Reported measurements

compound, source, band gap [eV]
"BN (cubic, 300 K)", measured, 6.5
"Ag3AsS3 (R3c, proustite, indirect, E parallel to c, along c, 298 K)", measured, 2.1